[measured] PbWO4 (at 589 nm, natural mineral): refractive index = 2.3
[measured] InP (at 1000 nm, 297 K): refractive index = 3.3
[measured] CuAl4(SO4)(OH)12(H2O)3 (at 589 nm, chalcoalumite, middle principal value): refractive index = 1.5
[measured] RbI (at 248 nm): refractive index = 2